formula & method & Vickers hardness [kgf/mm²] \\
\hline
MgO (typical value) & experiment & 500 \\
Mo0.978Ta0.022 (411 K) & experiment & 127 \\
Pt (fcc) & experiment & 40 \\
UN (Fm-3m, rock salt) & experiment & 455 \\
Ag (473 K) & experiment & 23 \\
CrN (film, PVD coating) & experiment & 1800 \\
Ho (hexagonal close-packed) & experiment & 42 \\
Al2O3 (R-3c, corundum, abrasive-paper grain, load-independent corrected value) & experiment & 1800 \\
CrP & experiment & 632 \\
VC (Fm-3m, NaCl type) & experiment & 2100 \\
TiC (cubic, load 50-1000 g) & experiment & 3200 \\
Nb0.6Ta0.4 (polycrystal, HV 0.2, sintered, cross-rolled to 0.25 mm, annealed 1170 °C 35 min) & experiment & 106 \\
Mg (polycrystal, microhardness, hot extruded at 350 C, 99.5% purity) & experiment & 39.7 \\
Ag3Pb6Sb11S24 (P21/c, ramdohrite, 20 g load) & experiment & 206 \\
TiZrHfSc (hcp) & experiment & 233 \\
Au0.450Ag0.342Pd0.208 (polycrystal, annealed, composition converted from wt%) & experiment & 165 \\
Rh (polycrystal, annealed 900 C) & experiment & 120 \\
W ((110) face, 300 g load, grown on a Pintsch wire) & experiment & 385 \\
WC (film, ion-plated hard coating) & experiment & 2300 \\
BaFe2Si2O7 (P21/c, andremeyerite, natural crystal, minor Mn and Mg) & experiment & 440 \\
TiC (HV 0.05 microhardness) & experiment & 3000 \\
Fe80P13C7 (amorphous) & experiment & 745 \\
Al2O3 (film, thermally sprayed coating, 5.8% porosity, HV0.05) & experiment & 1240 \\
Fe4N (γ', fcc, approximate, nitrided layer on pure iron) & experiment & 550 \\